Measured properties

In the laboratory, SbSI (Pnma, paraelectric, paraelectric region, above 22 C, optical absorption) shows a temperature slope of the gap of -0.9 meV/K.

According to lab measurements, AlN has a temperature slope of the gap of -0.51 meV/K.

In the laboratory, LiNbO3 (one of two values reported, absorption edge shift) shows a temperature slope of the gap of -0.84 meV/K.

According to lab measurements, CdO has a temperature slope of the gap of -0.6 meV/K.

According to lab measurements, CdS (from shift of photoconductive peak, photoconductivity peak shift, 100 to 400 K) has a temperature slope of the gap of -0.52 meV/K.

In the laboratory, PbSe0.78Te0.22 (film, absorption edge shift, above 100 K, undoped layer with high electron concentration, FTIR absorption edge) shows a temperature slope of the gap of 0.46 meV/K.

According to lab measurements, GaAs (F-43m, zincblende) has a temperature slope of the gap of -0.43 meV/K.

In the laboratory, GaAs (amorphous, film, optical gap, sputtered, fully annealed) shows a temperature slope of the gap of -0.38 meV/K.

According to lab measurements, Si has a temperature slope of the gap of -0.28 meV/K.

In the laboratory, GaSb (direct gap, linear near room temperature) shows a temperature slope of the gap of -0.37 meV/K.

In the laboratory, CdS (shift of absorption edge, linear over range, optical absorption edge, 293 to 773 K) shows a temperature slope of the gap of -0.65 meV/K.

According to lab measurements, NaNO2 (optical gap, ferroelectric and paraelectric regions) has a temperature slope of the gap of -0.73 meV/K.

In the laboratory, Sb2S3 shows a temperature slope of the gap of -0.9 meV/K.

According to lab measurements, GaN has a temperature slope of the gap of -0.37 meV/K.

In the laboratory, InSb (direct gap) shows a temperature slope of the gap of -0.28 meV/K.

In the laboratory, CdSe (direct gap) shows a temperature slope of the gap of -0.36 meV/K.